| formula | Vickers hardness [kgf/mm²], measured |
|---|---|
| Cr7C3 (hexagonal) | 1336 |